| compound | extinction coefficient, experimental |
|---|---|
| Si (at 190.7 nm) | 2.7 |
| Zn (at 668 nm, bulk metal) | 5.1 |
| Eu (at 633 nm) | 3 |
| Au (at 2000 nm) | 13 |
| NiSi (film, at 590.4 nm, polycrystalline film) | 2.7 |
| Ge (at 632 nm, 298 K) | 0.7 |
| V (at 2000 nm, bulk sample) | 6.4 |
| Co (at 563.5 nm, along c) | 3.7 |
| Au ((110) face, at 124 nm, electropolished) | 0.8 |
| Al (film, at 220 nm, evaporated) | 2.4 |
| Fe2Al5 (at 500 nm) | 2.6 |
| Be (at 488 nm) | 3.2 |